In the laboratory, Cd (573 K) shows a resistivity of 16.5 μΩ cm. In the laboratory, Cu9Al4 (body-centered cubic) shows a resistivity of 14.2 μΩ cm. According to lab measurements, Al (conductivity, phonon-limited (ideal) part, 300 K) has a resistivity of 2.74 μΩ cm. In the laboratory, W0.951Re0.049 (powder-metallurgy alloy, composition converted from 5 wt% Re, 2000 K) shows a resistivity of 61.8 μΩ cm. According to lab measurements, Ho (along a, 298 K) has a resistivity of 101.2 μΩ cm. In the laboratory, Ba (Im-3m, bcc, 295 K) shows a resistivity of 39 μΩ cm. In the laboratory, W (printed as conductivity) shows a resistivity of 5.52 μΩ cm. In the laboratory, Pt0.798Ir0.202 (Pt-20 wt% Ir) shows a resistivity of 31 μΩ cm. According to lab measurements, Al (conductivity, high purity, approximate, 300 K) has a resistivity of 2.65 μΩ cm. In the laboratory, Mg (along c, 700 K) shows a resistivity of 9.78 μΩ cm. In the laboratory, Mg2Pb (Fm-3m, fluorite (C1), 273 K) shows a resistivity of 195 μΩ cm. According to lab measurements, ZrB2 (probably sintered sample, 298 K) has a resistivity of 7 μΩ cm. According to lab measurements, Sb (83 K) has a resistivity of 10.5 μΩ cm. In the laboratory, Au (273 K) shows a resistivity of 2.051 μΩ cm. According to lab measurements, Y2C3 (cubic) has a resistivity of 350 μΩ cm. In the laboratory, Cu0.706Zn0.294 (polycrystal, 400 K) shows a resistivity of 7.19 μΩ cm.